Experimental results

AlN (at 1060 nm, d31 (zxx)) was studied experimentally, and its second-harmonic coefficient equals 0.2 pm/V.

NH4H2PO4 (at 694.3 nm, tetragonal, d36) was studied experimentally, and its second-harmonic coefficient equals 0.42 pm/V.

As measured, KTiOAsO4 (at 1320 nm, d15, relative to KTP) is found to have a second-harmonic coefficient of 1.7 pm/V.

As measured, BaB2O4 (R3c, β, d22) is found to have a second-harmonic coefficient of 2.3 pm/V.

CdGeP2 (I-42d, chalcopyrite, d14, relative to GaAs d14 = 90 pm/V) was studied experimentally, and its second-harmonic coefficient equals 109 pm/V.

NH4H2PO4 (at 1058.2 nm, tetragonal, d36) was studied experimentally, and its second-harmonic coefficient equals 0.558 pm/V.

As measured, LiNbO3 (d31) is found to have a second-harmonic coefficient of 5.07 pm/V.

CdGeAs2 (I-42d, chalcopyrite, d14, relative to GaAs d14 = 90 pm/V) was studied experimentally, and its second-harmonic coefficient equals 236.1 pm/V.

As measured, SiO2 (at 1064 nm, quartz, d11, reference standard value, 300 K) is found to have a second-harmonic coefficient of 0.3 pm/V.

As measured, Ba2NaNb5O15 (at 1064.2 nm, d24) is found to have a second-harmonic coefficient of -12.8 pm/V.

As measured, RbBe2BO3F2 (R32, d11) is found to have a second-harmonic coefficient of 0.45 pm/V.

As measured, BiB3O6 (d25) is found to have a second-harmonic coefficient of 2.3 pm/V.

As measured, K3Li2Nb5O15 (at 1064.2 nm, tetragonal, d33) is found to have a second-harmonic coefficient of 11.2 pm/V.

GaP (at 4700 nm, cubic, d14, relative to GaAs d14 = 94 pm/V) was studied experimentally, and its second-harmonic coefficient equals 35 pm/V.

BaTiO3 (at 1064 nm, d31) was studied experimentally, and its second-harmonic coefficient equals 15.7 pm/V.

CuCl (at 10600 nm, cubic, d14) was studied experimentally, and its second-harmonic coefficient equals 4.19 pm/V.

As measured, YAl3(BO3)4 (at 1040 nm, d11, Yb-doped) is found to have a second-harmonic coefficient of 1.42 pm/V.

RbH2PO4 (at 1060 nm, d36) was studied experimentally, and its second-harmonic coefficient equals 0.4 pm/V.

As measured, TlIO3 (at 1064 nm, d22, relative to LiIO3 d33) is found to have a second-harmonic coefficient of 1.11 pm/V.

As measured, CdSe (at 2120 nm, hexagonal, 6mm, d33) is found to have a second-harmonic coefficient of 40 pm/V.

As measured, BaMgF4 (d24) is found to have a second-harmonic coefficient of 0.024 pm/V.

As measured, ZnSe (d14, scaled to GaAs d14 = 90.1 pm/V) is found to have a second-harmonic coefficient of 19.1 pm/V.

As measured, LiNbO3 (R3c, d31, MgO-doped) is found to have a second-harmonic coefficient of -4.69 pm/V.

As measured, KTiOAsO4 (at 1064.2 nm, d31) is found to have a second-harmonic coefficient of 2.5 pm/V.